{"formula": "MgO (cubic)", "source": "lab-measured", "thermal conductivity [W/(m K)]": 36}
{"formula": "Cd (373 K)", "source": "lab-measured", "thermal conductivity [W/(m K)]": 91.877}